Experimental results

| compound | cohesive energy [eV per atom], experimental |
|---|---|
| Np (heat of sublimation at 298 K, 298 K) | 4.91 |
| Tl (heat of sublimation at 298 K, 298 K) | 1.88 |
| Pt (sublimation energy) | 5.6 |
| Rh (heat of sublimation to atoms) | 5.8 |
| Ga (heat of atomization) | 2.87 |
| NiO (cubic, 0 K) | 4.7237 |
| Sb (rhombohedral) | 2.75 |
| Pt (tabulated as surface binding energy, taken equal to cohesive energy) | 5.84 |
| H2O2 (tetragonal, 0 K) | 2.9044 |
| Pt (sublimation enthalpy) | 5.95 |
| GaAs (F-43m, zincblende) | 3.34 |
| Al2Se3 | 3.93 |
| Re (standard sublimation enthalpy) | 8.08 |
| S (S8, enthalpy of atomisation at 298 K, 298 K) | 2.8896 |
| I (enthalpy of formation of monatomic gas at 298 K, 298 K) | 1.107 |
| KBr (Fm-3m, NaCl type) | 3.08 |
| GaP | 3.7 |
| Mg (corrected for zero-point energy) | 1.5 |
| N (solid, atomization enthalpy at 0 K, 0 K) | 4.91 |
| Au (sublimation enthalpy) | 3.92 |
| ZrS2 | 5.98 |
| K (0 K) | 0.94 |
| Po (simple cubic) | 1.5 |
| Tc (hexagonal) | 6.85 |